By experiment, one obtains for Fe80B20 (amorphous, mean pair distance in metallic glass, for Fe-Fe) a bond length of 2.57 Å.